Reported measurements

[experimental] PbS (galena): shear modulus = 32.6 GPa
[experimental] Zr (P63/mmc, α, hcp): shear modulus = 36.4 GPa
[experimental] Al2O3 (isotropic average from single-crystal moduli, 1800 K): shear modulus = 127.5 GPa
[experimental] WC (ceramic, typical value): shear modulus = 270 GPa